Values from experiment

In the laboratory, Pb3Bi2S6 (at 622 nm, xilingolite, R1, lower of two polarised values) shows a reflectance of 40.5 %.

According to lab measurements, Pt (film, at 600 nm, freshly evaporated mirror coating) has a reflectance of 75.2 %.

In the laboratory, Ga (at 589 nm, solid, melted between cover glasses and recrystallised) shows a reflectance of 71.3 %.

In the laboratory, IrAs2 (P21/c, at 650 nm, iridarsenite, R1, natural grain with minor Ru) shows a reflectance of 41.4 %.

In the laboratory, Ag3Pb6Sb11S24 (P21/c, at 400 nm, ramdohrite, R1, lower of two polarised values) shows a reflectance of 39.3 %.

According to lab measurements, Ag (at 10000 nm, polished, near-normal incidence) has a reflectance of 98.9 %.

In the laboratory, FeAsS (at 370 nm, arsenopyrite, mean over grains, unpolarised, in air) shows a reflectance of 51 %.

According to lab measurements, Cu2S (at 420 nm, chalcocite) has a reflectance of 37 %.

In the laboratory, Au (film, at 3000 nm, evaporated) shows a reflectance of 98.3 %.

In the laboratory, Al (at 10000 nm) shows a reflectance of 97 %.

According to lab measurements, Cu (film, at 10000 nm, evaporated) has a reflectance of 98.8 %.

According to lab measurements, PbS (Fm-3m, galena, white light, tungsten lamp at 2850 K, selenium-cell response) has a reflectance of 43.2 %.

According to lab measurements, Si (at 1e+06 nm, at 300 GHz, partly sample-dependent) has a reflectance of 30 %.

In the laboratory, Ta (at 2000 nm, approximate) shows a reflectance of 90 %.

According to lab measurements, CaCO3 (at 23000 nm, calcite, residual-ray band) has a reflectance of 4.9 %.

According to lab measurements, Tl2S (R-3, at 470 nm, carlinite, R1, lower of the bireflectance pair) has a reflectance of 39.6 %.

According to lab measurements, Pt (at 1000 nm, mainly polished surfaces, 298 K) has a reflectance of 73 %.

In the laboratory, KBr (at 82000 nm) shows a reflectance of 82.6 %.

According to lab measurements, TiO2 (P42/mnm, at 248 nm, rutile, from measured n and k, in the basal plane) has a reflectance of 27 %.

According to lab measurements, Ga (Cmce, at 589 nm, orthorhombic) has a reflectance of 71.3 %.

In the laboratory, Sb2O3 (at 589 nm, valentinite, approximate value) shows a reflectance of 16 %.

In the laboratory, Ni11As8 (at 589 nm, maucherite) shows a reflectance of 50.6 %.

In the laboratory, Fe2O3 (R-3c, at 1000 nm, hematite, mean of natural grains, unpolarised, specular) shows a reflectance of 20.7 %.

In the laboratory, CoAsS (at 546 nm, cobaltite) shows a reflectance of 49.5 %.

According to lab measurements, PbTe3Cl2 (at 640 nm, radhakrishnaite, R2, higher of the two polarised values) has a reflectance of 33.5 %.

In the laboratory, Ti (film, at 250 nm, vapour-deposited on aluminium foil, 80-100 nm thick, read from smooth curve, 298 K) shows a reflectance of 18.3 %.

According to lab measurements, Pt (film, at 1969 nm) has a reflectance of 83.5 %.

In the laboratory, NiSbS (at 470 nm, ullmannite) shows a reflectance of 46.7 %.

In the laboratory, Cu3BiS3 (P212121, at 640 nm, wittichenite, R2, maximum polarisation) shows a reflectance of 35.2 %.

In the laboratory, Ni (film, at 15000 nm, normal incidence, mirror coating) shows a reflectance of 97 %.

In the laboratory, KCl (at 94000 nm, sylvite, residual-ray band) shows a reflectance of 24.4 %.

In the laboratory, InSb (at 206.6 nm, derived from ellipsometric optical constants, 300 K) shows a reflectance of 57.2 %.